[lab-measured] FeNi3 (ordered cubic): magnetic order = ferromagnetic
[lab-measured] CeRu2Ga2B: magnetic order = ferromagnetic
[lab-measured] BiFeO3 (R3c, distorted perovskite, bulk, G-type with spiral spin structure): magnetic order = antiferromagnetic
[lab-measured] FeOOH (lepidocrocite): magnetic order = antiferromagnetic